LiF (Fm-3m, (110) face, rocksalt, along [001]) | experimental | Knoop hardness 87 kgf/mm²
GaP (F-43m, zincblende) | experimental | Knoop hardness 945 kgf/mm²
ZnSe | experimental | Knoop hardness 110 kgf/mm²
ZnSe (Irtran 4 material) | experimental | Knoop hardness 150 kgf/mm²
Be (film, deposited at 760-790 C, 298 K) | experimental | Knoop hardness 170 kgf/mm²
TiB2 (P6/mmm, ceramic, HK0.1, >95% dense, 673 K) | experimental | Knoop hardness 1800 kgf/mm²
Mg3Si4O10(OH)2 (talc) | experimental | Knoop hardness 12 kgf/mm²
WSi2 (ceramic, 100 g load, 298 K) | experimental | Knoop hardness 1100 kgf/mm²
SiC (beta, CVD, 500 g load) | experimental | Knoop hardness 2540 kgf/mm²
CaCO3 (R-3c, calcite) | experimental | Knoop hardness 135 kgf/mm²
Al2O3 (R-3c, corundum, Verneuil, indenter axis parallel to c, before thermal treatment, along c) | experimental | Knoop hardness 2350 kgf/mm²
Re (annealed) | experimental | Knoop hardness 270 kgf/mm²
SiO2 (quartz, 25 g load, in the basal plane) | experimental | Knoop hardness 790 kgf/mm²
SiC (ceramic, sintered, 1 kg load, 298 K) | experimental | Knoop hardness 2580 kgf/mm²
KCl (along [110]) | experimental | Knoop hardness 7.2 kgf/mm²
WC (P-6m2, WC type, prism plane, indenter long diagonal along [0001], along [0001], 298 K) | experimental | Knoop hardness 1000 kgf/mm²
InP (cubic, 298 K) | experimental | Knoop hardness 535 kgf/mm²
USi2 | experimental | Knoop hardness 700 kgf/mm²
Al (Fm-3m, (001) face, fcc, along [100]) | experimental | Knoop hardness 23 kgf/mm²
MnO (Fm-3m, (001) face, rocksalt, along [110]) | experimental | Knoop hardness 285 kgf/mm²
SiC (F-43m, (111) face, cubic (β), 100 g load, indenter perpendicular to edge, natural face, frequent cracking) | experimental | Knoop hardness 2770 kgf/mm²
SrF2 (cubic, 100 g load) | experimental | Knoop hardness 150 kgf/mm²
B ((101) face, β-rhombohedral, 100 g load, average over azimuths) | experimental | Knoop hardness 2310 kgf/mm²
TlBr0.4I0.6 | experimental | Knoop hardness 40 kgf/mm²